formula	density (measured) [g/cm³]
V2C (hexagonal)	5.75
Ca(Ni0.33Nb0.67)O3 (perovskite-type)	4.823
CaZn2(PO4)2(H2O)2 (parascholzite)	3.12
CaTiSiO5 (sphene, monoclinic, 298 K)	3.52
ZrW2O8	5.072
Al2O3 (R-3c, ceramic, corundum, sintered)	3.9
Mg(OH)2 (P-3m1, brucite, calculated from X-ray cell)	2.4
AgCuSe (orthorhombic, 373 K)	7.829
CaO (Fm-3m, rocksalt)	3.285
NaAlSi2O6 (jadeite)	3.2
Be3Al2Si6O18 (beryl, flux-grown synthetic emerald)	2.66
CuFe2S3 (cubanite)	4.11
BaZnSnS4 (directly measured density)	3.84
InCl (298 K)	4.19
CaB3O3(OH)5(H2O)1 (P-1, meyerhofferite, measured specific gravity)	2.12
Na0.3CrS2(H2O) (schöllhornite, calculated from cell)	2.77
Cu3(CO3)2(OH)2 (azurite, listed as specific gravity)	3.8
Ca4Na2Ti4Si3O18F2 (fersmannite, given as specific gravity)	3.44
Cs2(UO2)2(SO4)3 (P-421m)	4.8
Ca3Al2Si3O12 (garnet (grossular))	3.595
TiP (hexagonal)	4.27
Ba2ZnSi2O7 (Eu-doped)	4.75
Fe2Ce2S5 (orthorhombic, X-ray density)	5.04
Fe (1123 K)	7.65
Ca3Al2(OH)12 (hydrogarnet, printed as relative density)	2.52
Nd (α, dhcp, 293 K)	7
USiSe (tetragonal)	8.98
Ca2Fe(CN)6(H2O)12 (triclinic)	1.7
Ni	8.82
PbCO3 (Pnma, cerussite)	6.5
Mn(OH)2 (pyrochroite, 286 K)	3.258
La4Si2O7Se3 (tetragonal, calculated from X-ray cell)	5.753